[experimental] TlAl11O17 (β-alumina, M+ self-diffusion, ideal formula, actual has excess M+, for Tl, in the basal plane, 473 to 673 K): activation energy of diffusion = 8.2 kcal/mol
[experimental] Ag (infinite dilution, for Cd): activation energy of diffusion = 42 kcal/mol
[experimental] Bi (anisotropy disputed by later work, for Bi, along c, 483 to 543 K): activation energy of diffusion = 31 kcal/mol
[experimental] CuZn (β-brass, disordered, for Cu, 770 to 1090 K): activation energy of diffusion = 22 kcal/mol
[experimental] Zr(NaPO4)2(H2O)3 (α, self-diffusion, approximate value, for Na): activation energy of diffusion = 17 kcal/mol
[experimental] Fe0.6602Mn0.3398 (polycrystal, for Mn, 983 to 1573 K): activation energy of diffusion = 58 kcal/mol
[experimental] Mg (polycrystal, for Zn, 740 to 893 K): activation energy of diffusion = 29 kcal/mol
[experimental] Fe (with 0.032% Sn, for Fe, 1323 to 1623 K): activation energy of diffusion = 64 kcal/mol
[experimental] U (Im-3m, polycrystal, γ, for Nb, 1064 to 1375 K): activation energy of diffusion = 40 kcal/mol
[experimental] CoO (oxygen pressure 1 atm, for Co, 1073 to 1623 K): activation energy of diffusion = 34 kcal/mol
[experimental] W (dilute Fe in W, for Fe): activation energy of diffusion = 142 kcal/mol
[experimental] Fe0.82V0.18 (polycrystal, for V, 1153 to 1473 K): activation energy of diffusion = 58 kcal/mol
[experimental] Pt (for Cu): activation energy of diffusion = 56 kcal/mol
[experimental] Ti (polycrystal, β, second of two listed Arrhenius terms, for Ni, 1198 to 1873 K): activation energy of diffusion = 52 kcal/mol
[experimental] PbSe (Fm-3m, rock-salt, for Sb, 923 to 1123 K): activation energy of diffusion = 46 kcal/mol
[experimental] RbAl11O17 (β-alumina, for Rb): activation energy of diffusion = 7.2 kcal/mol
[experimental] Ta (polycrystal, for Mo, 2023 to 2493 K): activation energy of diffusion = 81 kcal/mol
[experimental] Ar (solid, for Ar, 72 to 83 K): activation energy of diffusion = 3.9 kcal/mol
[experimental] Cr0.0331Fe0.9669 (polycrystal, α, paramagnetic, for Fe): activation energy of diffusion = 60 kcal/mol
[experimental] ZnSb (for Sb, 673 to 756 K): activation energy of diffusion = 42 kcal/mol
[experimental] Co0.195Mn0.203Ni0.6 (polycrystal, for Co, 1293 to 1393 K): activation energy of diffusion = 60 kcal/mol
[experimental] Ni0.524Ga0.476 (polycrystal, for Ni, 1083 to 1384 K): activation energy of diffusion = 53 kcal/mol
[experimental] V (chemical diffusion, for C, 333 to 2098 K): activation energy of diffusion = 28 kcal/mol
[experimental] Ca5(PO4)3F (apatite, for Pb): activation energy of diffusion = 55 kcal/mol
[experimental] Fe (α, for N, 773 to 1123 K): activation energy of diffusion = 19 kcal/mol
[experimental] Fe (Fm-3m, gamma, for S, 1473 to 1625 K): activation energy of diffusion = 53 kcal/mol
[experimental] Tl (hcp, for Au, in the basal plane, 363 to 493 K): activation energy of diffusion = 5.2 kcal/mol
[experimental] Ag (for Ag, 823 to 1173 K): activation energy of diffusion = 44 kcal/mol
[experimental] Fe (0.1-1.0 wt% C, for C, 1023 to 1523 K): activation energy of diffusion = 32 kcal/mol
[experimental] Zr (polycrystal, α, for Cr, 896 to 1105 K): activation energy of diffusion = 30 kcal/mol
[experimental] SiO2 (amorphous, commercial silica glass, for Na, 846 to 1273 K): activation energy of diffusion = 21 kcal/mol
[experimental] Ti0.95Mo0.05 (polycrystal, for U, 1173 to 1673 K): activation energy of diffusion = 49 kcal/mol